Measured properties

Researchers measured Cr (bcc, standard enthalpy of atomization, 298 K) and found that its cohesive energy is 397 kJ/mol. When Ti (P63/mmc, hcp, sublimation enthalpy at 298 K, 298 K) is measured, the cohesive energy is 473 kJ/mol. Researchers measured Sb (atomisation energy) and found that its cohesive energy is 262 kJ/mol. When Hg (solid, 0 K) is measured, the cohesive energy is 60.3 kJ/mol. Researchers measured Zn (atomisation enthalpy at 298 K, 298 K) and found that its cohesive energy is 130.73 kJ/mol. When Be (sublimation enthalpy to atoms) is measured, the cohesive energy is 324 kJ/mol. When Cr (atomization enthalpy at 298 K, 298 K) is measured, the cohesive energy is 397 kJ/mol. Researchers measured C (graphite, sublimation enthalpy to gaseous atoms) and found that its cohesive energy is 718 kJ/mol. Researchers measured K (enthalpy of atomisation) and found that its cohesive energy is 90 kJ/mol. When YP is measured, the cohesive energy is 1051 kJ/mol. Researchers measured Tl (P63/mmc, hcp, standard enthalpy of atomisation) and found that its cohesive energy is 179.9 kJ/mol. When Se (atomisation enthalpy at 298 K, from standard state, 298 K) is measured, the cohesive energy is 227.2 kJ/mol. Researchers measured Mg (atomisation enthalpy) and found that its cohesive energy is 147 kJ/mol. Researchers measured Ta (sublimation enthalpy) and found that its cohesive energy is 782 kJ/mol. Researchers measured Ce (atomization enthalpy at 298 K, not 0 K, 298 K) and found that its cohesive energy is 420.1 kJ/mol. When Rb (atomization energy) is measured, the cohesive energy is 80.9 kJ/mol.